Reported measurements

| composition | Young's modulus [GPa], experimental |
|---|---|
| Mo (Im-3m, bcc) | 336 |
| Al2O3 (ceramic, porosity 0 to 5%, 294 K) | 365 |
| MgAl2O4 (ceramic) | 260 |
| Si3N4 | 298 |
| Cu (annealed, in tension) | 125 |
| SiC (β, whisker, 298 K) | 481 |
| B4C (ceramic, hot pressed, minor secondary phases, porosity below 0.1%) | 459 |
| Si3N4 (ceramic, bearing-grade sintered ceramic with grain-boundary phase) | 320 |
| Mo (Im-3m, bcc, 1273 K) | 269 |
| Cd (hcp, 298 K) | 55 |
| MgSO4(H2O)7 | 23.6 |
| BaTiO3 (ceramic, poled ceramic, not fully dense) | 110 |
| Mo | 360 |
| KAl3Si3O10(OH)2 (muscovite, atomically thin 2D sheets, in the basal plane) | 200 |
| W (fibre, typical value) | 407 |
| CoCrFeNi (polycrystal) | 215 |